| compound | Curie temperature [°C], lab-measured |
|---|---|
| Mg1.1Fe1.8V0.1O4 (Fd-3m, spinel, slowly cooled) | 270 |
| Fe0.978Pd0.022 | 763 |